U3Cu3Sn4 has no band gap: it is a metal. UFe4P12 is a narrow-gap material with a band gap of about 0.05 eV.